Experimental results

composition	vacancy formation energy (lab-measured) [eV]
Pb	0.53
Li (Im-3m, bcc)	0.48
GaAs (Gibbs energy, neutral vacancy, As4 vapour reference, extrapolated from Te-doped to undoped, for Ga, 1373 K)	3.2
Au	1.01